Reported measurements

- YLiF4 (tetragonal, Nd-doped, in the basal plane): refractive index (experimental) 1.46